KAlSi3O8 (orthoclase, printed as specific gravity) | experimental | density 2.6 g/cm³
Co2SiO4 (Pnma, olivine, 298 K) | experimental | density 4.7 g/cm³